Reported measurements

formula, source, extinction coefficient
Si (at 354.2 nm), lab-measured, 3